Researchers measured LaMnO3 and found that its Néel temperature is 145 K.
When CrSe (quenched) is measured, the Néel temperature is 280 K.
When YBa2Cu3O6.37 is measured, the Néel temperature is 180 K.
Researchers measured FeSiO3 (pyroxene) and found that its Néel temperature is 40 K.
Researchers measured TmNi2B2C (I4/mmm, LuNi2B2C type) and found that its Néel temperature is 1.5 K.
Researchers measured ErFe6Ge6 and found that its Néel temperature is 470 K.
When Bi0.18Ca0.82MnO3 (perovskite, approximate) is measured, the Néel temperature is 160 K.
When DyMn2Si2 (Mn sublattice; ferromagnetic at low temperature) is measured, the Néel temperature is 473 K.
When MnUO4 (Imma, orthorhombic) is measured, the Néel temperature is 12 K.
Researchers measured MnP and found that its Néel temperature is 50 K.
Researchers measured YMnO3 (hexagonal, approximate) and found that its Néel temperature is 74 K.
Researchers measured SrCuO2 (zigzag double-chain compound) and found that its Néel temperature is 5 K.